Measured properties

NaAlSi2O6(H2O) (analcime, for H2O, 298 K) by measurement -> diffusion coefficient 2e-13 cm²/s
Fe (austenite, 3 at% C, for C, 1273 K) by measurement -> diffusion coefficient 4.4e-07 cm²/s
Fe (γ, for Fe, 1473 K) by measurement -> diffusion coefficient 3.56e-11 cm²/s
Nb (for Cu, 1829 K) by measurement -> diffusion coefficient 3.71e-10 cm²/s
Si (for Sn, 1429 K) by measurement -> diffusion coefficient 2e-14 cm²/s
Si (read from Arrhenius plot, for B, 1379 K) by measurement -> diffusion coefficient 4e-13 cm²/s
Co0.66Fe2.34O4 (self-diffusion, depends on oxygen pressure, for Fe, 1453 K) by measurement -> diffusion coefficient 2.5e-09 cm²/s
Fe (chemical diffusion, 0-3.4 at% W, for W, 1603 K) by measurement -> diffusion coefficient 1e-08 cm²/s
Cu (for Zn, 1023 K) by measurement -> diffusion coefficient 6.1e-11 cm²/s
SiO2 (amorphous, for H2O, 1273 K) by measurement -> diffusion coefficient 7e-10 cm²/s
Fe (α, for W, 1073 K) by measurement -> diffusion coefficient 2e-12 cm²/s
Fe0.96Zn0.04 (Im-3m, α, chemical interdiffusion coefficient, for Zn, 1000 K) by measurement -> diffusion coefficient 1.05e-12 cm²/s
Fe (3-4 at% Si, for Si, 1708 K) by measurement -> diffusion coefficient 1.1e-07 cm²/s
MgO (for Fe, 1523 K) by measurement -> diffusion coefficient 5e-10 cm²/s
Cu0.954In0.046 (intrinsic diffusion coefficient, for Cu, 949 K) by measurement -> diffusion coefficient 4.6e-11 cm²/s
Zn13.1Cd3.5Ag83.4 (ternary interdiffusion, main coefficient, Ag as solvent, solvent-fixed frame, for Zn, 873 K) by measurement -> diffusion coefficient 1.2e-10 cm²/s
Fe (fcc, for B, 1183 K) by measurement -> diffusion coefficient 6.1e-07 cm²/s
Cu (for Cu, 673 K) by measurement -> diffusion coefficient 5.2e-17 cm²/s
Na0.9987K0.0013 (polycrystal, for Na, 323 K) by measurement -> diffusion coefficient 2.28e-08 cm²/s
MgO (doped with 1382 ppm Sc, for O, 1773 K) by measurement -> diffusion coefficient 2.9e-15 cm²/s
SiO2 (amorphous, film, thermally grown oxide, for P, 1173 K) by measurement -> diffusion coefficient 9.3e-19 cm²/s
HgSe (interdiffusion, chalcogen saturated, extrapolated to pure compound, for Cd, 823 K) by measurement -> diffusion coefficient 8e-10 cm²/s
Ti (polycrystal, α, for Ni, 1141 K) by measurement -> diffusion coefficient 2.1e-08 cm²/s
Si (effective, concentration-dependent; As diffusing into initially As-free Si, at surface As concentration about 2.6e20 cm-3, for As, 1221 K) by measurement -> diffusion coefficient 1.8e-14 cm²/s